| composition | elastic constant C55 [GPa], measured |
|---|---|
| Mg1.86Fe0.14SiO4 (olivine, 298 K) | 78 |
| Mg0.8Fe0.2SiO3 (orthorhombic (bronzite)) | 76 |
| SmAlO3 (orthorhombic perovskite, orthorhombic axes, Pbnm setting) | 144 |
| Al2SiO5 (sillimanite) | 81 |